Experiments find that La(OH)3 (hexagonal) has a unit cell of a = 6.52 Å, c = 3.86 Å.
Experiment gives SmCrO3 (orthorhombic) a unit cell of c = 7.645 Å.
Experiment gives IrSn (NiAs type) a unit cell of a = 3.988 Å, c = 5.567 Å.
Experiments find that K3C60 (face-centered cubic) has a unit cell of a = 14.24 Å.
Experiments find that NbSe2 (P-6m2, 4Ha) has a unit cell of a = 3.44 Å, c = 25.24 Å.
Experiments find that NpO2 (Fm-3m, fluorite type) has a unit cell of a = 5.434 Å.
Experiments find that Na2Te (cubic) has a unit cell of a = 7.328 Å.
Experiment gives UO3 (γ, tetragonal) a unit cell of a = 6.89 Å, c = 19.94 Å.
Experiments find that LiFePO4 (triphylite) has a unit cell of a = 4.704 Å, b = 10.347 Å, c = 6.019 Å.
Experiment gives Ca6Al2(SO4)3(OH)12(H2O)26 (P31c, ettringite) a unit cell of a = 11.23 Å, c = 21.5 Å.
Experiment gives K11Al11Si11O44(H2O)16 (powder, zeolite F, tetragonal, hydrated, cell dimensions uncertain) a unit cell of a = 10.4 Å, c = 13.9 Å.
Experiment gives BaFe12O19 (powder, M-type hexaferrite) a unit cell of a = 5.9 Å, c = 23.22 Å.
Experiments find that Ba2NaNb5O15 (orthorhombic, 298 K) has a unit cell of a = 17.592 Å, b = 17.626 Å.
Experiments find that GaN (P63mc, wurtzite) has a unit cell of a = 3.199 Å.
Experiment gives YBa2Cu3O7 (powder, 18O gas-phase exchanged, 111 h at 950 C, near full oxygenation) a unit cell of a = 3.824 Å, b = 3.889 Å, c = 11.678 Å.
Experiment gives PbCl2 (orthorhombic) a unit cell of a = 9.048 Å, b = 7.623 Å, c = 4.535 Å.
Experiments find that BiTl (Pm-3m, CsCl type (B2)) has a unit cell of a = 3.988 Å.
Experiment gives CuCrO2 (mcconnellite) a unit cell of a = 2.948 Å, c = 17.033 Å.
Experiment gives MnCl2 (R-3m, CdCl2 type) a unit cell of a = 3.679 Å, c = 17.47 Å.
Experiment gives Sr10(PO4)6F2 (P63/m, apatite) a unit cell of a = 9.72 Å.
Experiments find that GdBa2Cu3O7 (nominal O7) has a unit cell of a = 3.854 Å.
Experiments find that UO2 (Fm-3m, fluorite type) has a unit cell of a = 5.469 Å.
Experiments find that Pb4S3I2 (orthorhombic, high-pressure phase, quenched) has a unit cell of a = 8.129 Å, b = 15.561 Å, c = 8.182 Å.
Experiments find that LiOH (tetragonal) has a unit cell of a = 3.56 Å, c = 4.34 Å.
Experiments find that Ca2SiO4 (γ (shannonite)) has a unit cell of a = 6.79 Å, b = 5.07 Å, c = 11.3 Å.
Experiments find that Dy2SnS5 (orthorhombic, Sm2SnS5 type) has a unit cell of a = 11.14 Å, b = 7.75 Å, c = 3.86 Å.
Experiment gives Al72Cr16Cu12 (decagonal quasicrystal, rounded period along tenfold axis, along c) a unit cell of c = 36 Å.
Experiments find that Zn (hcp, 298 K) has a unit cell of a = 2.665 Å, c = 4.947 Å.
Experiments find that AgPbAsS3 (marrite, monoclinic) has a unit cell of a = 7.291 Å.
Experiment gives NdCrO3 (orthorhombic) a unit cell of a = 5.412 Å, b = 5.494 Å, c = 7.695 Å.
Experiments find that K3VF6 (high-temperature form) has a unit cell of a = 8.7 Å.
Experiments find that KAlSi3O8 (microcline) has a unit cell of a = 8.578 Å, b = 12.96 Å, c = 7.211 Å.